Experimental results

- HgS (at 10000 nm, rhombohedral, along c, 298 K): refractive index (experimental) 2.8522
- SiO2 (at 643.85 nm, quartz, along c, 293 K): refractive index (experimental) 1.5513
- CaAl2O4 (at 589 nm, single value): refractive index (experimental) 1.643
- K2Mg(SO4)2(H2O)6 (at 434 nm, least principal value): refractive index (experimental) 1.4699
- TiO2 (I41/amd, anatase, visible light, approximate average value): refractive index (experimental) 2.5
- ZnF2 (P42/mnm, at 589 nm, rutile, along c): refractive index (experimental) 1.529
- Na0.2Ca0.8Al1.8Si2.2O8 (at 589 nm, plagioclase (bytownite), low-temperature, greatest principal value): refractive index (experimental) 1.5778
- Be3Al2Si6O18 (at 589 nm, beryl, flux-grown synthetic emerald with added iron oxide, in the basal plane): refractive index (experimental) 1.579
- Mg9B2O12(H2O)8 (P-1, at 589 nm, wightmanite, least principal value): refractive index (experimental) 1.585
- CuIO3(OH) (Pnma, at 589 nm, salesite, middle principal value): refractive index (experimental) 2.07
- KLiFeAl(OH)2Si3AlO10 (at 589 nm, zinnwaldite, greatest principal value): refractive index (experimental) 1.58
- K4Cd2(SO4)4(H2O)3 (at 589 nm, middle principal value): refractive index (experimental) 1.51
- Si (at 590 nm): refractive index (experimental) 3.962
- Mn (at 406 nm): refractive index (experimental) 1.3
- Na2Al2Si3O10(H2O)2 (Fdd2, at 589 nm, natrolite, middle principal value): refractive index (experimental) 1.48
- ZnSe (at 7000 nm): refractive index (experimental) 2.42